Reported measurements

Cs2BiAgBr6 (double perovskite) | measured | band gap 2.19 eV
AgGaGe5S12 (orthorhombic, before annealing) | measured | band gap 2.92 eV